Measurements on C (Fd-3m, diamond, 823 K) yield a linear thermal expansion coefficient of 3.9 10⁻⁶/K.